Values from experiment

Task: give the experimental result for Be (P63/mmc, hcp, 291 K).
Answer: unit cell a = 2.285 Å, c = 3.581 Å

Task: give the experimental result for Al2O3 (gamma, tetragonal).
Answer: unit cell a = 7.95 Å, c = 7.79 Å

Q: What unit cell has been measured for Ir2P (Fm-3m, anti-fluorite, 298 K)?
A: a = 5.54 Å.

Task: give the experimental result for Ga (orthorhombic).
Answer: unit cell a = 4.511 Å, b = 4.514 Å, c = 7.645 Å